Measured properties

Experiments find that BaVS3 (for V-S) has a bond length of 2.385 Å.

Experiment gives AgI (F-43m, β-ZnS type, for Ag-I) a bond length of 2.81 Å.

Experiments find that (ClS)2N(MoCl5(NSCl)) (P21/c, in anion, for S-Cl) has a bond length of 2.025 Å.

Experiment gives Ce (close-packed hexagonal, for Ce-Ce, 298 K) a bond length of 3.62 Å.